Task: give the experimental result for Ge1.3Sn0.7Sb2Te5 (trigonal).
Answer: density 6.45 g/cm³